Experiments find that Co (at 395 nm) has a reflectance of 58 %.